Experimental results

(Ni(NH3)6)I2 (298.15 K) by measurement -> formation enthalpy -808 kJ/mol
Al2O3 (corundum, 298.15 K) by measurement -> formation enthalpy -1660 kJ/mol
Ta5Si3 (298 K) by measurement -> formation enthalpy -335 kJ/mol
MnO (298 K) by measurement -> formation enthalpy -385 kJ/mol
KClO4 (298 K) by measurement -> formation enthalpy -430 kJ/mol
MnCl2 (hexagonal, 298 K) by measurement -> formation enthalpy -481 kJ/mol
CuI (F-43m, zincblende) by measurement -> formation enthalpy -68 kJ/mol
SrF2 (298 K) by measurement -> formation enthalpy -1220 kJ/mol
TaSi2 (298 K) by measurement -> formation enthalpy -116 kJ/mol
Cu2O (298 K) by measurement -> formation enthalpy -170 kJ/mol
Be(OH)2 (alpha, 298 K) by measurement -> formation enthalpy -907 kJ/mol
HfO0.104 (298 K) by measurement -> formation enthalpy -59 kJ/mol